Experimental results

In the laboratory, Tl shows a Poisson's ratio of 0.46.
According to lab measurements, Au (293 K) has a Poisson's ratio of 0.39.
According to lab measurements, Al2O3 (ceramic, 298 K) has a Poisson's ratio of 0.27.
In the laboratory, Si3N4 (bulk ball) shows a Poisson's ratio of 0.22.
In the laboratory, Na (bcc, 90 K) shows a Poisson's ratio of 0.32.
In the laboratory, Ho (P63/mmc, hcp) shows a Poisson's ratio of 0.24.
In the laboratory, Al (polycrystal, fcc) shows a Poisson's ratio of 0.35.
According to lab measurements, Al has a Poisson's ratio of 0.35.
According to lab measurements, Dy2O3 (Ia-3, polycrystal, Mn2O3 type, 298 K) has a Poisson's ratio of 0.31.
According to lab measurements, NaI (Fm-3m, polycrystal, NaCl structure, Voigt-Reuss-Hill average of single-crystal constants, 298 K) has a Poisson's ratio of 0.27.
In the laboratory, Al2O3 shows a Poisson's ratio of 0.25.
According to lab measurements, BeAl2O4 (alexandrite (chrysoberyl), Cr-doped) has a Poisson's ratio of 0.3.
According to lab measurements, Si3N4 (bearing ball, supplied value) has a Poisson's ratio of 0.22.
According to lab measurements, UO2 (fluorite, 298 K) has a Poisson's ratio of 0.31.
According to lab measurements, Ge (equals C12/(C11+C12), along [100]) has a Poisson's ratio of 0.27.
In the laboratory, AlN shows a Poisson's ratio of 0.28.
In the laboratory, SiO2 (amorphous, fused silica, flame fused quartz, Type II) shows a Poisson's ratio of 0.17.
In the laboratory, Zr2WP2O12 (ceramic, sintered with MgO additive, about 97% dense) shows a Poisson's ratio of 0.25.
According to lab measurements, TeO2 (tetragonal, Hill average from single-crystal constants, 298 K) has a Poisson's ratio of 0.31.
In the laboratory, Mg (P63/mmc, polycrystal, hcp) shows a Poisson's ratio of 0.29.
In the laboratory, NaCl (rocksalt) shows a Poisson's ratio of 0.26.
According to lab measurements, Pb (approximate value, 298 K) has a Poisson's ratio of 0.43.
According to lab measurements, MgO (periclase) has a Poisson's ratio of 0.18.
According to lab measurements, SiC (ceramic, typical matrix material value) has a Poisson's ratio of 0.2.
According to lab measurements, Sr60Mg18Zn22 (amorphous) has a Poisson's ratio of 0.28.
According to lab measurements, H2O (P63/mmc, polycrystal, ice Ih, adiabatic, isotropic average of single-crystal elastic data, 257 K) has a Poisson's ratio of 0.33.
According to lab measurements, NbC has a Poisson's ratio of 0.23.
According to lab measurements, Al23O27N5 (ceramic, ALON, cubic, 293 K) has a Poisson's ratio of 0.24.
In the laboratory, HfB2 shows a Poisson's ratio of 0.12.
In the laboratory, SiO2 (amorphous, silica glass) shows a Poisson's ratio of 0.2.
According to lab measurements, H2O (polycrystal, ice, columnar S2 ice, perpendicular to long direction of grains, 268 K) has a Poisson's ratio of 0.31.
In the laboratory, Mg1.8Fe0.2SiO4 (olivine, isotropic, derived from measured elastic moduli, 1000 K) shows a Poisson's ratio of 0.26.